## Li0.25Ni0.33Mn0.33Co0.33O2 (layered, approximate, for Li, 298 K)
Experimental results
diffusion coefficient: 5e-10 cm²/s

## ZnSe (low Zn pressure anneal, concentration-independent, for In, 833 K)
Experimental results
diffusion coefficient: 7.4e-13 cm²/s

## Fe (Fm-3m, γ, for N, 1273 K)
Experimental results
diffusion coefficient: 1.12e-07 cm²/s

## CdS (approximate value, for Na, 1073 K)
Experimental results
diffusion coefficient: 3e-07 cm²/s

## Ag (for Ag, 773 K)
Experimental results
diffusion coefficient: 1e-13 cm²/s

## Si (for Ga, 1373 K)
Experimental results
diffusion coefficient: 7e-13 cm²/s

## Si (for Ga, 1273 K)
Experimental results
diffusion coefficient: 5e-14 cm²/s

## SiO2 (amorphous, film, typical value, thermally grown oxide, for B, 1173 K)
Experimental results
diffusion coefficient: 3e-19 cm²/s

## Pb (for Pb, 573 K)
Experimental results
diffusion coefficient: 2e-10 cm²/s